compound, source, unit cell
VP (hP4), measured, a = 3.18 Å
"LiRh2O4 (Fd-3m, spinel)", measured, a = 8.46 Å
Bi2Sr2Y1.64Ce0.36Cu2O10 (P4/nmm), measured, "a = 3.836 Å, c = 17.85 Å"
Te (trigonal (A8)), measured, "a = 4.457 Å, c = 5.927 Å"
Co2CrGa (Heusler), measured, a = 5.805 Å
"Ca3Si(OH)6(CO3)(SO4)(H2O)12 (thaumasite, 180 K)", measured, "a = 11.029 Å, c = 10.383 Å"
"K3VO4 (P213, powder, γ)", measured, a = 8.304 Å
"(Tl0.96Pb0.04)Sr2CuO4.65 (powder, orthorhombic 1201)", measured, "a = 3.674 Å, b = 3.769 Å, c = 8.969 Å"
"Fe4.8Si2B (I4/mcm, W5Si3 type (D8m), approximate metal content)", measured, "a = 8.82 Å, c = 4.34 Å"
"KAlSi3O8 (powder, monoclinic potassium feldspar, natural boron-rich sample, ideal formula given)", measured, "a = 8.582 Å, b = 12.962 Å, c = 7.158 Å"
"IrB0.9 (orthorhombic, low-temperature)", measured, "a = 2.771 Å, b = 7.578 Å, c = 7.314 Å"
"Pd2Si (P-62m, Fe2P type (C22), Pd-rich limit)", measured, a = 6.497 Å